VI₃
Band gap: 0.7 eV

(K₃I)SmB₁₂(GaS₄)₃
Band gap: 2.35 eV

Hg₃Te₂I₂
Band gap: 1.93 eV

Cs₃Bi₂I₆Cl₃
Band gap: 2.07 eV